Measured properties

Experiment gives AgNa(NO2)2 (Fdd2, II, 298 K) a density of 3.3 g/cm³.

Experiment gives Eu2Si2O7 (powder, type B (triclinic)) a density of 5.6 g/cm³.

Experiments find that NaI (293 K) has a density of 3.7 g/cm³.

Experiments find that CaCl2 (298 K) has a density of 2.2 g/cm³.

Experiment gives Ca2MnO3.85F0.15 (I4/mmm, powder, K2NiF4 type, from measured lattice constants, 298 K) a density of 4 g/cm³.

Experiments find that Na6Si2Se8 (monoclinic) has a density of 3.2 g/cm³.

Experiments find that PbTeO3 (plumbotellurite) has a density of 7.2 g/cm³.

Experiment gives Ca3Fe2(SiO4)3 (Ia-3d, andradite garnet, specific gravity of mineral) a density of 3.8 g/cm³.

Experiment gives SrMn0.5W0.5O3 (perovskite, from unit-cell volume) a density of 6.6 g/cm³.

Experiments find that Pt (polycrystal, melted, annealed, 298 K) has a density of 21 g/cm³.

Experiment gives Sc2O3 (body-centred cubic) a density of 3.9 g/cm³.

Experiments find that NiO (slightly nickel-deficient) has a density of 6.7 g/cm³.

Experiments find that SiO2 (low quartz, theoretical density) has a density of 2.6 g/cm³.

Experiments find that KAlSi3O8 (orthoclase, yellow variety, contains iron) has a density of 2.6 g/cm³.

Experiments find that CaTiSiO5 (sphene) has a density of 3.4 g/cm³.

Experiment gives MgO (whisker, from specific gravity) a density of 3.6 g/cm³.